composition, source, resistivity [μΩ cm]
"Al (electrical conductivity, DC, 298 K)", measured, 2.81
"Eu (bcc, 298 K)", measured, 90
"NiSi2 (film, metal reacted on polysilicon)", measured, 50
VSi2 (bulk cast sputtering target), measured, 66.5